Measured properties

[experimental] Ni0.5ZrS2 (P-3m1, for Zr-S): bond length = 2.57 Å
[experimental] CoUO4 (Imma, shortest U-O bonds, for U-O): bond length = 1.92 Å
[experimental] IF4SbF6 (tetragonal, axial F in IF4 cation, for I-F): bond length = 1.83 Å
[experimental] BaIrO3 (C2/m, 9R, mean over Ir4 octahedron, refined composition BaIrO2.94, for Ir-O): bond length = 2.03 Å